Measured properties

C (graphite, whisker, along whisker axis) by measurement -> Young's modulus 703 GPa